composition, source, magnetic order
Na2CoGeO4, measured, antiferromagnetic